Experimental results

K (bcc, 273 K) was studied experimentally, and its resistivity equals 6.15 μΩ cm.
Ni2Si (film, 293 K) was studied experimentally, and its resistivity equals 24 μΩ cm.
NiTi (β, given as electrical conductivity, rounded) was studied experimentally, and its resistivity equals 100 μΩ cm.
Fe73.7Si16.6Al9.7 was studied experimentally, and its resistivity equals 88 μΩ cm.
As measured, U (polycrystal, α, 99.86% pure, rolled strip annealed 8 h at 600 °C, 90 K) is found to have a resistivity of 11.45 μΩ cm.
As measured, Cu (polycrystal, conductivity, mean value for winding wire, 293 K) is found to have a resistivity of 1.71 μΩ cm.
As measured, Pb is found to have a resistivity of 21.6 μΩ cm.
Mg3Al2 was studied experimentally, and its resistivity equals 22.1 μΩ cm.